Experimental results

composition & method & reflectance [%] \\
\hline
Au (visible light) & experiment & 76 \\
Cu3Se2 (P-421m, at 580 nm, umangite, R1 of bireflectance pair) & experiment & 13.5 \\
CuFe2S3 (at 700 nm, cubanite, maximum) & experiment & 45 \\
Co (at 589 nm, derived from measured n and k) & experiment & 68 \\
ZnO (zincite, white light (3050 K source), relative to pyrite 54.5%, 298 K) & experiment & 11.2 \\
GaP (at 25000 nm, polished surface) & experiment & 66 \\
Cr (at 10600 nm, listed for 9-11 um band) & experiment & 93 \\
Ag (at 400 nm) & experiment & 84 \\
CuNiSbS3 (P212121, at 400 nm, lapieite, R1, polished section) & experiment & 33.4 \\
Cu (at 12400 nm, 298 K) & experiment & 98 \\
CuFeSe2 (at 589 nm, eskebornite, R'e, apparent extraordinary ray, may be oblique to c, along c) & experiment & 26.7 \\
Si (at 1060 nm, 298 K) & experiment & 33 \\
ZnS (F-43m, at 1000 nm, sphalerite, natural mineral, mean of measurements, in air) & experiment & 15.6 \\
UO2 (at 515 nm, uraninite, natural mineral, may contain some Th, Pb and rare earths) & experiment & 17.1 \\
UO2 (at 600 nm, uraninite, natural mineral, mean value, in air) & experiment & 13.9 \\
Pb4FeSb6S14 (at 1000 nm, jamesonite, mean over grains, unpolarised, in air) & experiment & 27.4 \\
C (P63/mmc, at 700 nm, graphite, along c) & experiment & 7 \\
CoSbS (Pbca, at 400 nm, paracostibite, R1, natural mineral) & experiment & 47.8 \\
Ni (Fm-3m, at 3000 nm, fcc) & experiment & 87 \\
IrAs2 (P21/c, at 546 nm, iridarsenite, R1, natural grain with minor Ru) & experiment & 45.4 \\
AgSbS2 (at 625 nm, miargyrite, unpolarised, mean of measurements) & experiment & 30.5 \\
Bi (at 650 nm, native bismuth) & experiment & 71.2 \\
Cr (at 10000 nm, polished, near-normal incidence) & experiment & 93 \\
SiO2 (amorphous, at 10000 nm, smooth surface, 1 mm plate) & experiment & 19 \\